C (monolayer, graphene, monolayer supported on SiO2, in the basal plane) was studied experimentally, and its thermal conductivity equals 600 W/(m K).
As measured, Pb0.999In0.001Te0.999I0.001 (polycrystal, 7.6e+18 carriers per cm³, total, n-type, spark plasma sintered, 300 K) is found to have a thermal conductivity of 2.5 W/(m K).
SiO2 (amorphous, fused quartz, 298 K) was studied experimentally, and its thermal conductivity equals 1.46 W/(m K).
As measured, Ca0.1Zr0.9O1.9 (ceramic, 600 K) is found to have a thermal conductivity of 1.62 W/(m K).